## KCl0.402Br0.598 (Fm-3m, rock salt, Hill average from single-crystal constants, 298 K)
Experimental results
longitudinal speed of sound: 3.3 km/s

## CaSO4 (anhydrite, average for zero-porosity isotropic aggregate)
Experimental results
longitudinal speed of sound: 6 km/s

## Ce (293 K)
Experimental results
longitudinal speed of sound: 2.4 km/s

## LiNbO3 (along [11-20])
Experimental results
longitudinal speed of sound: 6.6 km/s